Values from experiment

Experiment gives H3BO3 (105 K) a unit cell of a = 7.02 Å, b = 7.04 Å, c = 6.35 Å.

Experiment gives Pr0.75Na0.25MnO3 (powder, orthorhombic perovskite, 298 K) a unit cell of b = 5.44 Å, c = 7.7 Å.

Experiments find that LaVO3 (orthorhombic, Pnma setting) has a unit cell of a = 5.55 Å, b = 7.85 Å, c = 5.55 Å.

Experiment gives Zr a unit cell of a = 3.23 Å, c = 5.15 Å.

Experiment gives In2O3 (film, doped, 0.5 at.% Eu/In in spray solution) a unit cell of a = 10.13 Å.

Experiments find that NdKP4O12 (monoclinic, PrNH4P4O12 type) has a unit cell of a = 7.89 Å, b = 12.45 Å, c = 10.77 Å.

Experiments find that Ca0.5Si10.5Al1.5O0.5N15.5 (P31c, α'-sialon (α-Si3N4 type)) has a unit cell of a = 7.82 Å, c = 5.68 Å.

Experiment gives YBa2Cu3O7 a unit cell of a = 3.82 Å, b = 3.88 Å, c = 11.7 Å.

Experiments find that NaAl(SO4)2(H2O)12 (γ-type alum) has a unit cell of a = 12.21 Å.

Experiments find that Ho (cph) has a unit cell of a = 3.58 Å.

Experiment gives NaGdS2 (R-3m, α-NaFeO2 type) a unit cell of a = 4.01 Å, c = 19.87 Å.

Experiment gives (NH4)2GeF6 a unit cell of a = 5.86 Å, c = 4.79 Å.

Experiments find that Ca2Al2O5(H2O)7.5 (AFm, monoclinic) has a unit cell of a = 9.93 Å, b = 5.74 Å, c = 42.2 Å.

Experiment gives AgYb (low-temperature form, FeB type) a unit cell of a = 7.59 Å, b = 4.67 Å, c = 6.01 Å.

Experiments find that Cu6Sn5 (P63/mmc, η, B8) has a unit cell of a = 4.19 Å, c = 5.09 Å.

Experiment gives CaAl(PO4)(OH)2(H2O) (foggite, orthorhombic) a unit cell of c = 5.19 Å.

Experiment gives Fe2O3 (maghemite (γ), inverse spinel) a unit cell of a = 8.35 Å.

Experiment gives CaUO4 (R-3m) a unit cell of a = 3.88 Å, c = 17.5 Å.

Experiment gives CrO3 (orthorhombic) a unit cell of a = 5.74 Å.

Experiment gives AgCrS2 (R3m) a unit cell of a = 3.49 Å.

Experiment gives MnO2 (nsutite (γ-MnO2), natural, about 6-7% Mn2+ with OH) a unit cell of a = 9.65 Å, c = 4.43 Å.

Experiment gives Ba3YRu2O9 (P63/mmc, 6H perovskite) a unit cell of a = 5.88 Å, c = 14.5 Å.

Experiment gives RbSH (rhombohedral, hexagonal cell, 298 K) a unit cell of a = 5.17 Å, c = 10.33 Å.

Experiment gives NbS2 (2H) a unit cell of a = 3.31 Å.

Experiments find that Nb3Bi (Pm-3n, β-W type, phase formed at 32 kbar and 900 °C) has a unit cell of a = 5.32 Å.

Experiment gives Be2Mo (P63/mmc, C14) a unit cell of a = 4.45 Å, c = 7.31 Å.

Experiments find that Ni50Mn25Ga20Fe5 (Fm-3m, L21 austenite, as-prepared microwire, coexisting with martensite, 298 K) has a unit cell of a = 5.82 Å.

Experiment gives Sr4Bi6Se13 a unit cell of a = 18.4 Å, b = 4.24 Å, c = 17.04 Å.

Experiments find that LaSi2 (I41/amd, ThSi2 type) has a unit cell of a = 4.27 Å, c = 13.74 Å.

Experiments find that LuCuSn (P63/mmc, CaIn2 type) has a unit cell of a = 4.46 Å, c = 7.09 Å.

Experiment gives Cu3Au (Pm-3m, ordered cubic) a unit cell of a = 3.74 Å.

Experiments find that Th(NO3)4(H2O)5 (orthorhombic) has a unit cell of a = 11.19 Å, b = 22.89 Å, c = 10.58 Å.